Reported measurements

Experiment gives BaSO4 (Pnma, barite, 298 K) a formation enthalpy of -1473.2 kJ/mol.
Experiments find that LiBr has a formation enthalpy of -350.91 kJ/mol.
Experiment gives Rb2O (298 K) a formation enthalpy of -339 kJ/mol.
Experiments find that MgO has a formation enthalpy of -602.9 kJ/mol.